Reported measurements

In the laboratory, CaF2 (polycrystal, at 587.6 nm, hot-pressed, Irtran 3) shows a refractive index of 1.434.